Measured properties

formula & method & Debye temperature [K] \\
\hline
Be (Debye fit where cv is half the Dulong-Petit value, calorimetric) & experiment & 1000 \\
Ti (Debye fit to heat capacity where Cv is about half the Dulong-Petit value, calorimetric) & experiment & 380 \\
Re (fitted from about one third of Debye temperature up to it, resistivity) & experiment & 294 \\
Pt (average over temperature range of specific-heat data, calorimetric) & experiment & 225 \\
Cu (fit to specific heat at temperatures near the Debye temperature, calorimetric) & experiment & 310 \\
Cs (limit as T approaches 0 K) & experiment & 38 \\
Sr (low temperature, calorimetric) & experiment & 148 \\
AgI (cubic) & experiment & 114 \\
Co2SiO4 (Pnma, olivine, from Hill average of measured single-crystal elastic constants, elastic, 298 K) & experiment & 551 \\
Ti0.601Nb0.359Mn0.040 (Im-3m, bcc, beta-annealed and quenched, calorimetric) & experiment & 243 \\
Sn (β, elastic, 0 K) & experiment & 201 \\
KCl (low-temperature limit, calorimetric, 0 K) & experiment & 235 \\
H (solid, ortho-hydrogen) & experiment & 105 \\
Nb & experiment & 276 \\
KBr (from specific heat between 1/2 and 3/4 of the Debye temperature, calorimetric) & experiment & 177 \\
N2O (Pa-3, low-temperature limit, calorimetric) & experiment & 141 \\